As measured, Lu3Al5O12 (at 589 nm, garnet, synthetic) is found to have a refractive index of 1.83.
As measured, La (at 578 nm, in vacuum) is found to have a refractive index of 1.74.
Na2SiO3 (at 589 nm, middle principal value) was studied experimentally, and its refractive index equals 1.5.
(CaO)4(Al2O3)(CO2)0.5(H2O)12 (at 589 nm, in the basal plane) was studied experimentally, and its refractive index equals 1.539.